tin(IV) selenide (SnSe₂)
Energy gap: 1.0 eV

SrZnSnSe₄
Energy gap: 2.14 eV